Measured properties

Task: give the experimental result for LiCrO2 (ordered rock salt, approximate).
Answer: Néel temperature 60 K